[measured] YVO3 (perovskite): magnetic order = antiferromagnetic
[measured] La0.6Pb0.4MnO3: magnetic order = ferromagnetic
[measured] Fe5C2 (χ (Hägg carbide), monoclinic): magnetic order = ferromagnetic
[measured] Fe (cubic): magnetic order = ferromagnetic